Reported measurements

| composition | zone-centre LO phonon [THz], measured |
|---|---|
| Si (Fd-3m, diamond) | 15.69 |
| GaAs (F-43m, zinc blende, 296 K) | 8.55 |